Laboratory data

- V: melting point (experimental) 1890 °C
- NbO: melting point (experimental) 1945 °C
- Tl2LiYCl6 (1% Ce-doped): melting point (experimental) 490 °C
- Ca3Ga2Ge4O14: melting point (experimental) 1370 °C
- HfCl4: melting point (experimental) 434 °C
- LaI3: melting point (experimental) 761 °C
- Ne (solid): melting point (experimental) -249 °C
- ZnSb (incongruent): melting point (experimental) 546 °C